{"formula": "K6Al4Si8O25(H2O) (P21, at 589 nm, lithosite, greatest principal value)", "source": "measured", "refractive index": 1.527}
{"formula": "SrCO3 (Pnma, at 589 nm, strontianite, greatest principal value)", "source": "measured", "refractive index": 1.667}
{"formula": "NaF (at 2000 nm)", "source": "measured", "refractive index": 1.3179}
{"formula": "LiKSO4 (at 656.3 nm, hexagonal, in the basal plane)", "source": "measured", "refractive index": 1.4703}
{"formula": "Cs2Cd(SO4)2(H2O)6 (at 589 nm, Tutton's salt, least principal value)", "source": "measured", "refractive index": 1.4975}
{"formula": "MnS (at 589 nm, 6-coordinated Mn)", "source": "measured", "refractive index": 2.7}
{"formula": "CaMn4(SiO3)5 (at 589 nm, greatest principal value)", "source": "measured", "refractive index": 1.739}
{"formula": "Ag3AsS3 (at 671 nm, proustite, relative to air, in the basal plane)", "source": "measured", "refractive index": 2.9789}
{"formula": "Si (at 1.22364e+06 nm, at 245 GHz, 298 K)", "source": "measured", "refractive index": 3.4182}
{"formula": "InN (extrapolated to infinite wavelength)", "source": "measured", "refractive index": 2.9}
{"formula": "SiC (at 1150 nm)", "source": "measured", "refractive index": 2.576}
{"formula": "Ca3Fe2(SiO4)3 (at 589 nm, andradite garnet, approximate)", "source": "measured", "refractive index": 1.89}
{"formula": "Na4P2O6(H2O)10 (at 589 nm, middle principal value)", "source": "measured", "refractive index": 1.4822}
{"formula": "Ca2Mg5Si8O22(OH)2 (at 589 nm, tremolite, natural mineral, greatest principal value)", "source": "measured", "refractive index": 1.6239}
{"formula": "Ca2Fe5Si8O22(OH)2 (C2/m, at 589 nm, ferrotremolite, least principal value)", "source": "measured", "refractive index": 1.672}
{"formula": "Al3(PO4)2(OH)3(H2O)5 (at 589 nm, wavellite, single value listed)", "source": "measured", "refractive index": 1.54}
{"formula": "SiO2 (at 632 nm, quartz, along c)", "source": "measured", "refractive index": 1.55}
{"formula": "KAlSiO4 (P6322, at 589 nm, kaliophilite, in the basal plane)", "source": "measured", "refractive index": 1.536}
{"formula": "Mg2OHPO4(H2O)3 (at 589 nm, least principal value)", "source": "measured", "refractive index": 1.528}
{"formula": "CaTiSiO5 (at 589 nm)", "source": "measured", "refractive index": 1.9}
{"formula": "BaTiSi3O9 (at 589 nm, benitoite, single value for birefringent crystal)", "source": "measured", "refractive index": 1.78}
{"formula": "La2O3 (at 589 nm)", "source": "measured", "refractive index": 2.03}
{"formula": "Ni2Si (film, at 1549.8 nm, polycrystalline film)", "source": "measured", "refractive index": 3.757}
{"formula": "KNbO3 (at 532 nm, orthorhombic, least principal value)", "source": "measured", "refractive index": 2.2029}
{"formula": "B(OH)3 (at 589 nm, sassolite, triclinic, greatest principal value)", "source": "measured", "refractive index": 1.462}
{"formula": "Pb5(CrO4)2(PO4)2(H2O) (at 589 nm, embreyite)", "source": "measured", "refractive index": 2.36}
{"formula": "Ni (at 1000 nm, bulk sample)", "source": "measured", "refractive index": 2.63}
{"formula": "CaCO3 (R-3c, at 589 nm, calcite, natural, analysed, nearly pure, in the basal plane)", "source": "measured", "refractive index": 1.661}
{"formula": "KBr (at 4000 nm)", "source": "measured", "refractive index": 1.5346}
{"formula": "Tl3AsSe3 (in the basal plane)", "source": "measured", "refractive index": 3.38}
{"formula": "Ca2Mn2(Si4O11(OH)2)(OH)2(H2O)2 (at 589 nm, ruizite, greatest principal value)", "source": "measured", "refractive index": 1.734}
{"formula": "LiRbB4O7 (at 633 nm, least principal value, 298 K)", "source": "measured", "refractive index": 1.5111}